Laboratory data

## Ni3S2 (R32, at 540 nm, heazlewoodite)
Experimental results
reflectance: 57 %

## Au (at 10600 nm)
Experimental results
reflectance: 98 %

## CuGaS2 (I-42d, at 640 nm, gallite, natural mineral)
Experimental results
reflectance: 19 %

## Au (at 1500 nm, 25 deg incidence, bright metal surface, 298 K)
Experimental results
reflectance: 97 %